Experimental results

Measurements on CoS2 (Pa-3, pyrite) yield a Curie temperature of 115 K.

Measurements on Er (antiferromagnetic above this, up to 84 K) yield a Curie temperature of 19.6 K.

By experiment, one obtains for YCo12B6 (R-3m, SrNi12B6 type) a Curie temperature of 156 K.

Measurements on Mn4.85Fe0.15Ge3 (P63/mcm, polycrystal, D8_8 type, approximate, in 1 kOe field) yield a Curie temperature of 296 K.

Measurements on CrBr3 yield a Curie temperature of 32.53 K.

By experiment, one obtains for GdCo2 (Laves phase, approximate) a Curie temperature of 400 K.

By experiment, one obtains for MnCoGe (Pnma, TiNiSi type) a Curie temperature of 355 K.

By experiment, one obtains for DyTiFe11 a Curie temperature of 539 K.

Measurements on Nd3Ni13B2 yield a Curie temperature of 12 K.

Measurements on Gd1.11Fe4B4 yield a Curie temperature of 19 K.

Measurements on La0.7Sr0.2K0.1MnO3 (R-3c, ceramic, rhombohedral perovskite, at 50 mT) yield a Curie temperature of 360 K.

Measurements on SmOs4Sb12 (Im-3, filled skutterudite) yield a Curie temperature of 3 K.